Some typical values of the band gap are 2.02 eV for AgAlGeSe4, 4.4 eV for lithium aluminum nitride, 0 eV for Cu2MnAl and 0 eV for AlOs.